{"formula": "GaAs (with Ag, 300 K)", "source": "experimental", "Schottky barrier for holes [eV]": 0.63}
{"formula": "GaAs (with Au, 300 K)", "source": "experimental", "Schottky barrier for holes [eV]": 0.42}
{"formula": "Si ((001) face, laterally homogeneous, image-force corrected, with PtSi)", "source": "experimental", "Schottky barrier for holes [eV]": 0.21}
{"formula": "Si (p-type, amorphous alloy contact, as-sputtered, with Ni36W64)", "source": "experimental", "Schottky barrier for holes [eV]": 0.45}
{"formula": "CdTe (with Cu)", "source": "experimental", "Schottky barrier for holes [eV]": 0.95}
{"formula": "GaN (p-type, with Ni)", "source": "experimental", "Schottky barrier for holes [eV]": 2.4}
{"formula": "SiC (P63mc, 1e+20 carriers per cm³, 4H, annealed ohmic contact, Al-implanted p-type (Al concentration given), thermionic field emission fit, with Ti3SiC2)", "source": "experimental", "Schottky barrier for holes [eV]": 0.46}
{"formula": "ZnAs2 (p-type, undoped, with Ni)", "source": "experimental", "Schottky barrier for holes [eV]": 0.2}